Laboratory data

According to lab measurements, MgO (Fm-3m, rock salt, Hill average of single-crystal constants, 300 K) has a longitudinal speed of sound of 9.67 km/s.